Experimental results

Q: What unit cell has been measured for NaBr (cubic, 298 K)?
A: a = 5.97 Å.

Q: What unit cell has been measured for Ce3Cl(SiS4)2 (monoclinic)?
A: b = 7.7 Å.

Task: give the experimental result for Al70Pd20Mn10 (2/1 cubic approximant).
Answer: unit cell a = 20.3 Å

Task: give the experimental result for Pt2Y (Fd-3m, C15 Cu2Mg type).
Answer: unit cell a = 7.61 Å

Task: give the experimental result for CsCl (Pm-3m, CsCl type, form stable below 445 C).
Answer: unit cell a = 4.11 Å

Q: What unit cell has been measured for MnTiO3 (E2_2 type (ilmenite))?
A: a = 5.14 Å, c = 14.36 Å.

Q: What unit cell has been measured for Y0.15Zr0.85O2?
A: a = 5.14 Å.

Task: give the experimental result for LiGe2N3 (LiSi2N3 type, orthorhombic).
Answer: unit cell a = 9.52 Å, b = 5.5 Å, c = 5.04 Å

Q: What unit cell has been measured for GdCo2B2 (I4/mmm, ThCr2Si2 type)?
A: a = 3.58 Å, c = 9.56 Å.

Q: What unit cell has been measured for NH4CoF3 (Pm-3m, cubic perovskite, 298 K)?
A: a = 4.13 Å.

Task: give the experimental result for Y2Ba5Cu8O17 (oxygen content 17-δ).
Answer: unit cell a = 3.87 Å, b = 3.85 Å, c = 27.16 Å

Q: What unit cell has been measured for Sr2Gd8Si6O26 (apatite)?
A: a = 9.47 Å, c = 6.97 Å.